Laboratory data

compound	thermal conductivity (lab-measured) [W/(m K)]
Sn (293 K)	59.9
Cu (listed for metal coatings, 298 K)	401
UO2 (273 K)	10.73
Rh	149.9